Researchers measured CaAl2Si6O16(H2O)8 (P4/mmm, tschernichite) and found that its unit cell is a = 12.88 Å, c = 25.02 Å.
Researchers measured GdNi2 (Fd-3m, MgCu2 type) and found that its unit cell is a = 7.206 Å.